Values from experiment

Measurements on Al2O3 (R-3c, ceramic, α, 99.9% pure, grain size 1-6 um, density 3.96 g/cm3, 298 to 673 K) yield a linear thermal expansion coefficient of 7.4 10⁻⁶/K.

By experiment, one obtains for CdTe (200 K) a linear thermal expansion coefficient of 4.09 10⁻⁶/K.

By experiment, one obtains for Cu a linear thermal expansion coefficient of 17.5 10⁻⁶/K.

By experiment, one obtains for KMg3(Si3Al)O10F2 (C2/m, fluor-phlogopite, mean below 400 °C, along a*) a linear thermal expansion coefficient of 9.4 10⁻⁶/K.

By experiment, one obtains for V (293 K) a linear thermal expansion coefficient of 8.7 10⁻⁶/K.

Measurements on Al6Si2O13 (ceramic, mullite, 293 to 1273 K) yield a linear thermal expansion coefficient of 5.6 10⁻⁶/K.

Measurements on Ag (nominal value, 300 K) yield a linear thermal expansion coefficient of 18 10⁻⁶/K.

Measurements on SrF2 (200 K) yield a linear thermal expansion coefficient of 15.6 10⁻⁶/K.

By experiment, one obtains for LiCl (Fm-3m, NaCl structure, 500 K) a linear thermal expansion coefficient of 52.2 10⁻⁶/K.

By experiment, one obtains for Fe2O3 (R-3c, hematite, along c, 313 K) a linear thermal expansion coefficient of 8.29 10⁻⁶/K.

By experiment, one obtains for Al2(MoO4)3 (orthorhombic Sc2(WO4)3 type, along c, 523 to 923 K) a linear thermal expansion coefficient of 0.57 10⁻⁶/K.

Measurements on ZrSiO4 (ceramic, zircon, 298 to 373 K) yield a linear thermal expansion coefficient of 5 10⁻⁶/K.

Measurements on Al2O3 (ceramic, 99.5% Al2O3, 293 to 773 K) yield a linear thermal expansion coefficient of 7.6 10⁻⁶/K.

By experiment, one obtains for CeSi2 (773 to 1173 K) a linear thermal expansion coefficient of 13.1 10⁻⁶/K.

Measurements on SiC (ceramic, approximate) yield a linear thermal expansion coefficient of 4.3 10⁻⁶/K.

By experiment, one obtains for Cu6Sn5 a linear thermal expansion coefficient of 18.3 10⁻⁶/K.